Experimental results

Experiment gives PbSe (Fm-3m, rock salt) a Poisson's ratio of 0.29.

Experiment gives Cu (approximate) a Poisson's ratio of 0.32.

Experiment gives Au a Poisson's ratio of 0.41.

Experiment gives Mg65Cu25Tb10 (amorphous) a Poisson's ratio of 0.31.

Experiments find that SiO2 (amorphous, fused silica, 298 K) has a Poisson's ratio of 0.17.

Experiment gives Fe3O4 (Fd-3m, magnetite) a Poisson's ratio of 0.26.

Experiments find that SiO2 (amorphous, film, thermal oxide) has a Poisson's ratio of 0.15.

Experiment gives Pt (298 K) a Poisson's ratio of 0.36.